compound & method & linear thermal expansion coefficient [10⁻⁶/K] \\
\hline
Os (along c) & experiment & 6.8 \\
ThN & experiment & 7.4 \\
Al2O3 (corundum, in the basal plane, 298 K) & experiment & 5 \\
Ti (P63/mmc, hcp, 500 K) & experiment & 9.8 \\
Yb2W3O12 (along b, 473 to 1073 K) & experiment & -2.6 \\
TiC (cubic) & experiment & 7.6 \\
SiO2 (amorphous, 293 to 573 K) & experiment & 0.59 \\
La0.69Sr0.30MnO3 (298 to 1373 K) & experiment & 13 \\
SiC (whisker, typical value) & experiment & 4 \\
Al2SiO5 (kyanite, mean from 25 C to 600 or 800 C (source inconsistent), along a) & experiment & 7.7 \\
ZrB2 & experiment & 6.7 \\
AlN (P63mc, wurtzite, 298 to 1273 K) & experiment & 5.6 \\
VC (cubic) & experiment & 7.2 \\
Ti0.836O0.164 (along c, 298 to 873 K) & experiment & 16 \\
LiAlSi2O6 (C2/c, spodumene, along a*, 297 to 1033 K) & experiment & 6 \\
Ba8Ga16Si30 (Pm-3n, type-I clathrate, 20 to 300 K) & experiment & 8.3 \\
KAlSi3O8 (adularia, along principal axis 3, 313 K) & experiment & -1.5 \\
La0.8Sr0.2MnO3 (perovskite, oxygen-deficient, O3-delta) & experiment & 12 \\
Al2SiO5 (sillimanite, along c) & experiment & 4.8 \\
Mo0.99Ti0.01 (provisional values, well-annealed alloy, 0.5 wt% Ti, 2000 K) & experiment & 9.3 \\
Eu2O3 (Ia-3, C-type rare earth, common value for Eu2O3 and Sc2O3, 701 to 1473 K) & experiment & 9.7 \\
Al2O3 (ceramic, commercial sintered alumina, 99.5 wt% Al2O3, 293 to 673 K) & experiment & 6.8 \\
Cr2O3 (ceramic, mean up to the stated temperature) & experiment & 8.4 \\
B4C (rhombohedral) & experiment & 4.7 \\
Mn46.6Cu53.4 (polycrystal, 273 to 313 K) & experiment & 24 \\
Sn19.3Cu1.7Zn3P19.9I8 (type I clathrate, approximate value, 298 K) & experiment & 11 \\
Ti (hexagonal) & experiment & 8.5 \\
B4C (297 to 866 K) & experiment & 4.7 \\
La10Si6O27 (ceramic, apatite) & experiment & 9.7 \\
SiO2 (quartz, along c, 6 K) & experiment & -0.0025 \\
YGe (above polymorphic transformation, 973 to 1293 K) & experiment & 14 \\
Ge (400 K) & experiment & 6.2 \\